Reported measurements

MgO (ceramic, 298 K) | measured | thermal conductivity 39 W/(m K)
H2 (solid, para + 0.5% ortho, 4 K) | measured | thermal conductivity 200 W/(m K)
Sn (polycrystal, pure, cast, 291 K) | measured | thermal conductivity 65.8 W/(m K)
Sb2Te3 (film, 250 nm MBE film) | measured | thermal conductivity 0.42 W/(m K)
NbB2 (293 K) | measured | thermal conductivity 16.75 W/(m K)
HgI2 (α (red, tetragonal), along c, 300 K) | measured | thermal conductivity 0.113 W/(m K)
Y2O3 (Ia-3, bixbyite, undoped, 303 K) | measured | thermal conductivity 13.6 W/(m K)
Hf (P63/mmc, α, hcp, 323 K) | measured | thermal conductivity 22.2 W/(m K)
Ag (99.99% pure, 673 K) | measured | thermal conductivity 401 W/(m K)
U (orthorhombic, 293 K) | measured | thermal conductivity 30 W/(m K)
NaCl (rock salt) | measured | thermal conductivity 6.5 W/(m K)
B4.3C (673 K) | measured | thermal conductivity 23 W/(m K)
SiC (ceramic, indicative value, 298 K) | measured | thermal conductivity 100 W/(m K)
KH2PO4 (along c, 293 K) | measured | thermal conductivity 1.36 W/(m K)
W (300 K) | measured | thermal conductivity 174 W/(m K)
Pt (average over an unstated temperature range, not a room-temperature value) | measured | thermal conductivity 71.6 W/(m K)
H2O (ice, 258 K) | measured | thermal conductivity 2.27 W/(m K)
NH4Cl (polycrystal, solid, pressed compact, 273 K) | measured | thermal conductivity 2.44 W/(m K)
BN (cubic, natural boron isotope abundance, approximate, 298 K) | measured | thermal conductivity 850 W/(m K)
LaAl0.25Mg0.5Ta0.25O3 (dense, 1273 K) | measured | thermal conductivity 1.9 W/(m K)
MgO (ceramic, not fully dense, bulk density 3.21 g/cm3, 311 K) | measured | thermal conductivity 36.7 W/(m K)
Al2O3 (ceramic, 99.5% purity, 3.8 g/cm3, 6 um grains) | measured | thermal conductivity 27.5 W/(m K)
CrN (Fm-3m, NaCl type) | measured | thermal conductivity 11.9 W/(m K)
SiO2 (quartz, in the basal plane, 273 K) | measured | thermal conductivity 6.46 W/(m K)
MgO (periclase, 773 K) | measured | thermal conductivity 20.5 W/(m K)
Si3N4 (ceramic, β, fully dense, capsule-HIP sintered with 6 mol% Y2O3 additive) | measured | thermal conductivity 70 W/(m K)
FeSi2 (polycrystal, 293 K) | measured | thermal conductivity 12.2 W/(m K)
Bi (298 K) | measured | thermal conductivity 7.53 W/(m K)
BaO (ceramic, 298 K) | measured | thermal conductivity 3 W/(m K)
Ge (p-type, 298 K) | measured | thermal conductivity 64 W/(m K)
C (Fd-3m, polycrystal, diamond, high quality CVD diamond, 480 K) | measured | thermal conductivity 1200 W/(m K)
Hf (contains 2 at% Zr, 323 K) | measured | thermal conductivity 22.32 W/(m K)